Ho0.5Nd0.5Al2 (average over both rare earths) was studied experimentally, and its effective paramagnetic moment equals 7.83 μB. As measured, Co0.6Ni0.4As3 (skutterudite, per Ni atom, for Ni) is found to have an effective paramagnetic moment of 1.24 μB.